[measured] GdNi2B2C (for Gd): effective paramagnetic moment = 8.1 μB
[measured] LaC82 (endohedral fullerene La@C82, per La@C82 molecule, fit over 5-200 K at 5 T): effective paramagnetic moment = 0.38 μB
[measured] LiCrS2 (for Cr): effective paramagnetic moment = 3.83 μB
[measured] Cs2MnCl4 (I4/mmm, tetragonal, for Mn): effective paramagnetic moment = 5.9 μB
[measured] YBa2Cu3O7 (polycrystal, orthorhombic, fit includes temperature-independent susceptibility, for Cu): effective paramagnetic moment = 0.29 μB
[measured] NdPdSb (P63/mmc, CaIn2 type, for Nd): effective paramagnetic moment = 3.71 μB
[measured] Cu0.6Mg0.4Al2O4 (Fd-3m, spinel, quenched from 1173 K, for Cu): effective paramagnetic moment = 2.38 μB
[measured] Mn3O(SeO3)3 (C2/m, powder, average over Mn2+ and Mn3+, fit over 80-300 K, for Mn): effective paramagnetic moment = 5.42 μB
[measured] Dy3Al2 (for Dy): effective paramagnetic moment = 10.8 μB
[measured] Gd7Rh3 (Curie-Weiss fit above 470 K, for Gd): effective paramagnetic moment = 7.9 μB
[measured] La0.977Mn0.977O3 (Pnma, orthorhombic perovskite, for Mn): effective paramagnetic moment = 5.9 μB
[measured] K3MnF6 (high spin, for Mn): effective paramagnetic moment = 4.95 μB
[measured] Na0.8TiS2 (from susceptibility at one temperature, for Ti, 293 K): effective paramagnetic moment = 0.61 μB
[measured] KMnCl3 (for Mn, 573 K): effective paramagnetic moment = 5.64 μB
[measured] Cs2WOCl5 (Fm-3m, K2PtCl6 type, for W): effective paramagnetic moment = 1.56 μB
[measured] Tb2(SO4)3(H2O)8 (for Tb): effective paramagnetic moment = 9.75 μB